GeO2 (rutile)
Gap: 4.68 eV

HgEuGeSe4
Gap: 1.97 eV